Experimental results

Cr2O3 (hexagonal) was studied experimentally, and its linear thermal expansion coefficient equals 5.6 10⁻⁶/K.

Al2O3 (ceramic, substrate ceramic) was studied experimentally, and its linear thermal expansion coefficient equals 7.3 10⁻⁶/K.

MgAl2O4 (cubic) was studied experimentally, and its linear thermal expansion coefficient equals 7.45 10⁻⁶/K.

As measured, Nb (873 K) is found to have a linear thermal expansion coefficient of 8.25 10⁻⁶/K.

Al2SiO5 (P-1, kyanite, 298 to 873 K) was studied experimentally, and its linear thermal expansion coefficient equals 9.2 10⁻⁶/K.

Nb (800 K) was studied experimentally, and its linear thermal expansion coefficient equals 8.2 10⁻⁶/K.

TiO2 (along a, 299 to 513 K) was studied experimentally, and its linear thermal expansion coefficient equals 7.9 10⁻⁶/K.

As measured, Ba (200 K) is found to have a linear thermal expansion coefficient of 19.5 10⁻⁶/K.